Li2SrSnS4 has a wider gap (3.1 eV) than Cu2SrSiS4 (3.04 eV).

SrGeOS2 has a 3.9 eV gap.

Eg(SrZnGeS4) = 3.63 eV.